## Ce2(MoO4)3 (at 589 nm, along c)
Measured results
refractive index: 2

## Fe3(PO4)2(OH)2 (at 589 nm, barbosalite, greatest principal value)
Measured results
refractive index: 1.8

## NaCaB5O9(H2O)5 (P21/c, at 589 nm, probertite, greatest principal value)
Measured results
refractive index: 1.5

## YF3 (film, at 5000 nm)
Measured results
refractive index: 1.5

## KYb(WO4)2 (C2/c, at 633 nm, monoclinic, greatest principal value)
Measured results
refractive index: 2.1

## ZnO (P63mc, at 486.1 nm, zincite, along c)
Measured results
refractive index: 2.1

## KCl (at 768 nm)
Measured results
refractive index: 1.5

## MnF2 (at 589 nm, along c)
Measured results
refractive index: 1.5

## CdSe (at 1013.9 nm, in the basal plane, 298 K)
Measured results
refractive index: 2.5

## Y3Al5O12 (at 589 nm, garnet)
Measured results
refractive index: 1.8

## NaCl (Fm-3m, at 600 nm, rock salt, read from a plotted curve)
Measured results
refractive index: 1.5

## CuAl6(PO4)4(OH)8(H2O)5 (at 589 nm, turquoise, least principal value)
Measured results
refractive index: 1.6